Values from experiment

Experiments find that Li2SO4 (fcc, for K) has an activation energy of diffusion of 0.19 eV. Experiments find that GaAs (implanted Be, during annealing, for Be) has an activation energy of diffusion of 0.7 eV. Experiments find that NaCl (intrinsic range, not corrected for vacancy-pair contribution, for Na) has an activation energy of diffusion of 1.97 eV. Experiment gives KBr (powder, for Tl, 433 to 449 K) an activation energy of diffusion of 0.836 eV. Experiments find that Si (neutral-vacancy component of diffusivity, for In) has an activation energy of diffusion of 3.63 eV. Experiment gives SiO2 (amorphous, fused quartz, isotope 20Ne, for Ne, 713 to 1258 K) an activation energy of diffusion of 0.49305 eV. Experiment gives LiCoO2 (ceramic, layered hexagonal, approximate value, up to 500 °C, near-stoichiometric Li content, for Li) an activation energy of diffusion of 0.8 eV. Experiment gives Hf (P63/mmc, α (hcp), first of two values listed, for Hf) an activation energy of diffusion of 3.84 eV. Experiments find that CoSi2 (film, volume diffusion, for B, 723 to 973 K) has an activation energy of diffusion of 2.1 eV. Experiment gives Nb (for N, 323 to 2273 K) an activation energy of diffusion of 1.6739 eV. Experiment gives NiO (impurity diffusion, for Co, 1073 to 1973 K) an activation energy of diffusion of 2.52 eV. Experiment gives GaAs (for Tm) an activation energy of diffusion of 1 eV. Experiments find that Ge (for Ge, 1004 to 1201 K) has an activation energy of diffusion of 2.99 eV. Experiment gives Ti (β, for H) an activation energy of diffusion of 0.288 eV. Experiment gives Ge (intrinsic, tracer self-diffusion, for Ge, 1039 to 1201 K) an activation energy of diffusion of 2.95 eV. Experiment gives Cu2S (α, for Ag) an activation energy of diffusion of 0.1982 eV. Experiments find that Li4Zn(SO4)3 (non-cubic high-temperature phase, for Zn) has an activation energy of diffusion of 0.28 eV. Experiment gives PbTe (p-type, for Sb, 773 to 1073 K) an activation energy of diffusion of 1.54 eV. Experiments find that Al (bulk, approximate, from electromigration, for Al) has an activation energy of diffusion of 1.4 eV. Experiments find that Fe (γ, for N) has an activation energy of diffusion of 1.503 eV. Experiments find that SiO2 (amorphous, film, thin gate oxide, for B) has an activation energy of diffusion of 3.82 eV. Experiments find that GaAs (for Cu) has an activation energy of diffusion of 0.53 eV. Experiment gives Zn (dilute, for Au, along c, 588 to 688 K) an activation energy of diffusion of 1.29 eV. Experiment gives Ca3Si2O7 (β, for Ca, 1273 to 1533 K) an activation energy of diffusion of 3.1656 eV. Experiments find that GaAs (low concentration limit, for Cd) has an activation energy of diffusion of 2.8 eV. Experiments find that TaN (film, lattice diffusion, for Cu) has an activation energy of diffusion of 2.7 eV. Experiments find that Au0.9Ni0.1 (for Ni, 1153 to 1213 K) has an activation energy of diffusion of 2.06 eV. Experiments find that Ta (α, for H, 253 to 573 K) has an activation energy of diffusion of 0.14 eV. Experiments find that Ta (bcc, volume self-diffusion, for Ta) has an activation energy of diffusion of 4.29 eV. Experiment gives Ti (β, bcc, for H, 923 to 1273 K) an activation energy of diffusion of 0.2879 eV. Experiment gives Ge (for Sn) an activation energy of diffusion of 3.05 eV. Experiment gives NaAlSi3O8 (for Na, 473 to 873 K) an activation energy of diffusion of 0.82 eV.